Reported measurements

## Zr3Fe (metastable, unknown structure, relative to α-Fe; site FeII, for Fe, 298 K)
Measured results
isomer shift: -0.1 mm/s

## SnI4 (129I, relative to ZnTe, for I, 85 K)
Measured results
isomer shift: 0.43 mm/s

## Cs2Np(NO3)6 (237Np, against NpAl2, for Np, 4.2 K)
Measured results
isomer shift: -4 mm/s

## Fe2TiO5 (pseudobrookite, centre shift vs Fe, octahedral Fe3+, 46% component, for Fe, 298 K)
Measured results
isomer shift: 0.37 mm/s

## KMg3AlSi3O10(OH)2 (phlogopite, relative to metallic iron; Fe2+ substituent, cis octahedral site, for Fe, 298 K)
Measured results
isomer shift: 1.2 mm/s

## FeCl2(H2O) (relative to alpha-Fe, for Fe, 298 K)
Measured results
isomer shift: 1.1 mm/s

## FeS2 (Pa-3, pyrite, relative to metallic iron, for Fe, 81 K)
Measured results
isomer shift: 0.4 mm/s

## Ba7CuFe6F34 (C2/m, relative to metallic iron, site 2 (4i), for Fe, 300 K)
Measured results
isomer shift: 0.44 mm/s

## FeCO3 (R-3c, siderite, relative to metallic iron; mineral in coal, for Fe, 298 K)
Measured results
isomer shift: 1.2 mm/s

## Cr (relative to alpha-Fe; dilute 57Fe source atoms in this host, sign converted to absorber convention, for Fe, 298 K)
Measured results
isomer shift: -0.15 mm/s

## BaFeF5 (relative to stainless steel, for Fe, 300 K)
Measured results
isomer shift: 0.58 mm/s

## YbB6 (170Yb, against YbAl2, for Yb)
Measured results
isomer shift: -0.2 mm/s

## Fe2VAl (relative to 57Co-in-Rh source at room temperature; includes second-order Doppler shift; slowly cooled sample, for Fe, 50 K)
Measured results
isomer shift: 0.055 mm/s

## EuZn2 (relative to EuF3/SmF3, 151Eu 21.6 keV, for Eu)
Measured results
isomer shift: -9.1 mm/s

## SrFe6Cr6O19 (4f2 site, relative to Rh, paramagnetic, for Fe, 870 K)
Measured results
isomer shift: -0.17 mm/s

## Na4Sn(HPO3)3 (relative to α-Sn, for Sn)
Measured results
isomer shift: 0.67 mm/s